Reported measurements

Au (293 K) | experimental | resistivity 2.2 μΩ cm
Zn (in the basal plane, 298 K) | experimental | resistivity 5.83 μΩ cm
Cu0.235Ni0.765 (25 wt% Cu, 300 K) | experimental | resistivity 35.69 μΩ cm
Nb (293 K) | experimental | resistivity 16 μΩ cm
Sn (293 K) | experimental | resistivity 12.6 μΩ cm
Rh (Fm-3m, fcc, 295 K) | experimental | resistivity 4.78 μΩ cm
Na (ideally pure element, intrinsic part, 80 K) | experimental | resistivity 0.81 μΩ cm
Ni0.9Ti0.1 (solid solution, 10 at.% solute, 273 K) | experimental | resistivity 41 μΩ cm
Mo2C (hexagonal) | experimental | resistivity 97.5 μΩ cm
Zr (polycrystal, 78.2 K) | experimental | resistivity 7.3 μΩ cm
Ag | experimental | resistivity 1.55 μΩ cm
Cu0.9378Pd0.0622 (350 K) | experimental | resistivity 7.41 μΩ cm
KC8 (stage-1 graphite intercalation compound, conductivity, along c, 298 K) | experimental | resistivity 526 μΩ cm
Cu (conductivity, standard annealed copper (100% IACS)) | experimental | resistivity 1.72 μΩ cm
Ni0.81Fe0.19 (Permalloy 81Ni/19Fe) | experimental | resistivity 22 μΩ cm
Li (DC) | experimental | resistivity 8.55 μΩ cm
CeN (298 K) | experimental | resistivity 17 μΩ cm
Cr (Im-3m, bcc, 293 K) | experimental | resistivity 12.9 μΩ cm
Au0.85Ni0.15 | experimental | resistivity 14 μΩ cm
Na (conductivity, 273 K) | experimental | resistivity 4.17 μΩ cm
UGa3 (Pm-3m, AuCu3 type, 300 K) | experimental | resistivity 130 μΩ cm
WSi2 | experimental | resistivity 38.2 μΩ cm
Na0.057Pb0.943 (473 K) | experimental | resistivity 63.3 μΩ cm
W (3000 K) | experimental | resistivity 92.6 μΩ cm